Pb0.9895Tl0.0105 (296 K) was studied experimentally, and its elastic constant C11 equals 49.4 GPa. As measured, MgCO3 (R-3c, magnesite) is found to have an elastic constant C11 of 259 GPa.